Laboratory data

Ru2Si3 (orthorhombic, from intrinsic-region resistivity, electrical resistivity) by measurement -> band gap 1.08 eV
AlSb (F-43m, sphalerite) by measurement -> band gap 1.57 eV
Al2S3 (hexagonal) by measurement -> band gap 4.1 eV
La4Ge3Se6S6 (rhombohedral) by measurement -> band gap 2.1 eV